Task: give the experimental result for Fe (α, for H, 373 K).
Answer: diffusion coefficient 4.4e-05 cm²/s

Task: give the experimental result for Au0.83Pd0.17 (partial (intrinsic) coefficient in chemical gradient, for Au, 898 K).
Answer: diffusion coefficient 9.2e-13 cm²/s

Q: What diffusion coefficient has been measured for CoO (tracer diffusion, for Co, 1273 K)?
A: 2.6e-09 cm²/s.

Q: What diffusion coefficient has been measured for U (polycrystal, β, for Cr, 1021.2 K)?
A: 1.77e-09 cm²/s.

Q: What diffusion coefficient has been measured for WO3 (amorphous, for Li)?
A: 4.76e-13 cm²/s.

Task: give the experimental result for Fe (9.36 at% Mo, for Mo, 1423 K).
Answer: diffusion coefficient 1.7e-09 cm²/s

Q: What diffusion coefficient has been measured for Cu2O (self-diffusion, Cu-deficient, O2 pressure 6.687 hPa, for Cu, 1273 K)?
A: 4.6e-08 cm²/s.

Task: give the experimental result for Si (for O, 1250 K).
Answer: diffusion coefficient 8.2e-12 cm²/s

Task: give the experimental result for Zr (polycrystal, α, for Co, 929 K).
Answer: diffusion coefficient 1.6e-08 cm²/s

Task: give the experimental result for Fe (α, for O, 1023 K).
Answer: diffusion coefficient 7e-07 cm²/s

Task: give the experimental result for AgBr (for Cl, 623 K).
Answer: diffusion coefficient 5e-11 cm²/s

Q: What diffusion coefficient has been measured for La0.9Sr0.1FeO3 (tracer, oxygen-deficient (3-delta), pO2 6.5 kPa, for O, 1273 K)?
A: 1e-08 cm²/s.

Q: What diffusion coefficient has been measured for Fe (γ, carbon-free, for Fe, 1223 K)?
A: 5e-13 cm²/s.

Task: give the experimental result for SiC (for Al, 1973 K).
Answer: diffusion coefficient 8e-15 cm²/s

Task: give the experimental result for Cr2N (interdiffusion, for N, 1473 K).
Answer: diffusion coefficient 4.2e-08 cm²/s

Q: What diffusion coefficient has been measured for Ni (for H2, 438 K)?
A: 1.05e-07 cm²/s.